Experimental results

- MgO(Al2O3)3.5 (308 K): thermal conductivity (experimental) 13.8 W/(m K)
- KMg3AlSi3O10(OH)2 (phlogopite, parallel to cleavage plane, average, in the basal plane): thermal conductivity (experimental) 4.01 W/(m K)
- AlN (ceramic, 5 wt% Y2O3 sintering aid, annealed 5 h at 1800 C, 298 K): thermal conductivity (experimental) 207 W/(m K)
- MoS2 (bulk, along c): thermal conductivity (experimental) 4 W/(m K)
- Pt (573 K): thermal conductivity (experimental) 72.8 W/(m K)
- Sb (R-3m, rhombohedral, along c, 298 K): thermal conductivity (experimental) 24 W/(m K)
- SnSe (polycrystal, total, 300 K): thermal conductivity (experimental) 0.65 W/(m K)
- AlN (ceramic, 99.7% dense, no additives, sintered 5 GPa 1700 C 50 min): thermal conductivity (experimental) 88.2 W/(m K)
- W (673 K): thermal conductivity (experimental) 145 W/(m K)
- Sb (grey, mean over 0-100 C, 273 to 373 K): thermal conductivity (experimental) 23.8 W/(m K)
- Al2O3 (ceramic, sintered, 200 K): thermal conductivity (experimental) 50 W/(m K)
- LiSrAlF6 (colquiriite, Cr3+ doped laser material, along c, 298 K): thermal conductivity (experimental) 3.3 W/(m K)
- HfO2 (monoclinic): thermal conductivity (experimental) 1.14 W/(m K)
- Al2O3 (ceramic, commercial sintered alumina, 99.7 wt% Al2O3, density 3.88, 473 K): thermal conductivity (experimental) 20.9 W/(m K)
- C (diamond, type IIb, 200 K): thermal conductivity (experimental) 2180 W/(m K)
- ZrSiO4 (ceramic, zircon, 1273 K): thermal conductivity (experimental) 4.18 W/(m K)
- TiO2 (ceramic, 0% porosity, 1273 K): thermal conductivity (experimental) 3.3 W/(m K)
- Ti1.008S2 (lattice part, out-of-plane, along c, 660 K): thermal conductivity (experimental) 1.8 W/(m K)
- Mg2Al4Si5O18 (ceramic, cordierite, sample density 2.3 g/cm3, 573 K): thermal conductivity (experimental) 2.59 W/(m K)
- Yb3Ga5O12 (Ia-3d, garnet, 300 K): thermal conductivity (experimental) 6.5 W/(m K)
- Mo (1500 K): thermal conductivity (experimental) 98 W/(m K)
- CaF2 (along [100], 80 K): thermal conductivity (experimental) 60 W/(m K)
- Fe (473 K): thermal conductivity (experimental) 61.5 W/(m K)
- Rh (373 K): thermal conductivity (experimental) 147.1 W/(m K)
- Co (99.99%, annealed, 100 K): thermal conductivity (experimental) 170 W/(m K)
- BeO (ceramic, 99.5% BeO, 373 K): thermal conductivity (experimental) 188 W/(m K)
- Ge0.3Si0.7 (p-type, 1.8e20 cm-3 B, 573 K): thermal conductivity (experimental) 4.8 W/(m K)
- Cu0.676Zn0.324 (composition read as wt%, 293 K): thermal conductivity (experimental) 110 W/(m K)
- BeO (ceramic, highest value reached, 298 K): thermal conductivity (experimental) 310 W/(m K)
- UO2 (ceramic, pore-free): thermal conductivity (experimental) 7.3 W/(m K)
- Cu (polycrystal, commercial sheet): thermal conductivity (experimental) 377 W/(m K)
- Se (amorphous, 80 K): thermal conductivity (experimental) 0.13 W/(m K)